Experimental results

| formula | formation enthalpy [kcal/mol], measured |
|---|---|
| NaH | -13.9 |
| La2(CN2)3 (298 K) | -229 |
| CdTe (298 K) | -24.33 |
| HPO3 | -226.6 |
| CuN3 | 67.2 |
| Ca3Al2O6(CaCO3)3(H2O)30 (298 K) | -3876 |
| Cd(OH)2 (298 K) | -135 |
| MgNi2 (298 K) | -13.5 |
| U3Si2 (298 K) | -40.7 |
| Ca(ClO4)2(N2H4)2 | -178.17 |
| ZnO (298 K) | -85 |
| Ti2O3 (298 K) | -367 |
| Li2O (298 K) | -142.3 |
| HgO (orthorhombic, 298 K) | -21.68 |
| Co(OH)2 (298 K) | -129.4 |
| H2TeO3 | -146.5 |
| Tm2O3 | -451 |
| Ba3N2 (298 K) | -81.5 |
| ZrCl3 (298 K) | -170.7 |
| MnSn2 (298 K) | -6.55 |
| NH4NO3 (solid, 298 K) | -87.4 |
| BaH2 (distorted PbCl2 type) | -40.9 |
| SiO2 (α-cristobalite, 298 K) | -216.9 |
| MnS2 (pyrite, 298 K) | -53.5 |
| CeAl2 (298 K) | -42 |
| Nd2S3 (298 K) | -269 |
| CoCr2O4 (298 K) | -342.1 |
| TiC (cubic face-centered) | -43.9 |
| NdS (298 K) | -108 |
| Ta2O5 (298 K) | -486 |
| LiF (298 K) | -145.7 |
| Ba(OH)2(H2O) (298 K) | -298.4 |